Experimental results

According to lab measurements, Zn0.86Cd0.14Se (with ZnSe) has a size of the valence band offset of 32 meV.

According to lab measurements, InP (superlattices, zero field, with Ga0.47In0.53As, Ga0.47In0.53As's edge is higher) has a size of the valence band offset of 346 meV.

According to lab measurements, Si0.812Ge0.18C0.008 (film, compressively strained layer on Si, with Si, Si0.812Ge0.18C0.008's edge is higher) has a size of the valence band offset of 120 meV.